Laboratory data

In the laboratory, (NH4)2Cd2(SO4)3 (P213, langbeinite, 298 K) shows a unit cell of a = 10.36 Å. In the laboratory, TlMo6O17 (P-3m1, trigonal) shows a unit cell of a = 5.557 Å, c = 14.03 Å. According to lab measurements, Ni10P3Sn (powder, T1, Ni10P3Sn type) has a unit cell of a = 7.676 Å. According to lab measurements, NaAl3(PO4)2(OH)4 (brazilianite) has a unit cell of a = 11.19 Å, b = 10.08 Å, c = 7.06 Å. In the laboratory, TiO2 (rutile) shows a unit cell of a = 4.6 Å. In the laboratory, CuInSe2 (I-42d, chalcopyrite) shows a unit cell of a = 5.76 Å. In the laboratory, TmFeCuO4 (R-3m, (1,1)-type) shows a unit cell of a = 3.497 Å, c = 24.08 Å. According to lab measurements, Tm3CrS6 (orthorhombic) has a unit cell of a = 13.1 Å, b = 16.21 Å, c = 3.54 Å. In the laboratory, Ru7B3 (hexagonal) shows a unit cell of a = 7.467 Å, c = 4.714 Å. According to lab measurements, NbSe4I0.33 (P4/mnc, tetragonal) has a unit cell of a = 9.489 Å, c = 19.13 Å. According to lab measurements, ZnGeAs2 (I-42d, chalcopyrite) has a unit cell of a = 5.67 Å. In the laboratory, CoP (orthorhombic) shows a unit cell of a = 5.588 Å, b = 5.066 Å, c = 3.274 Å. According to lab measurements, Fe2F5(H2O)3 (orthorhombic) has a unit cell of a = 10.94 Å, b = 6.7 Å. According to lab measurements, Ba3Cu2O4Cl2 (293 K) has a unit cell of a = 6.548 Å, b = 5.991 Å, c = 10.585 Å. In the laboratory, BiTeBr (CdI2 type (C6)) shows a unit cell of c = 6.47 Å. In the laboratory, KOsO3N (scheelite type) shows a unit cell of a = 5.706 Å, c = 13.094 Å. In the laboratory, LaH2 (fcc, approximate value) shows a unit cell of a = 5.66 Å. In the laboratory, Sr3AlAs3 (orthorhombic, 200 K) shows a unit cell of a = 19.149 Å, b = 6.565 Å, c = 12.687 Å. According to lab measurements, NaIn(WO4)2 (wolframite type) has a unit cell of a = 10.07 Å, b = 5.8 Å, c = 5.03 Å. In the laboratory, Ge4Sb2Te7 (cubic, quenched metastable high-temperature phase) shows a unit cell of a = 5.988 Å. In the laboratory, BiTeI shows a unit cell of a = 4.339 Å. In the laboratory, LaBa2Cu3O7 (powder, La-123, perovskite-related, oxygen content 7+delta) shows a unit cell of a = 3.923 Å, c = 11.782 Å. In the laboratory, NbFe2 (P63/mmc, C14) shows a unit cell of a = 4.83 Å, c = 7.89 Å. In the laboratory, Cs2NH4WO3F3 (Fm-3m, cubic Fm-3m) shows a unit cell of a = 9.298 Å.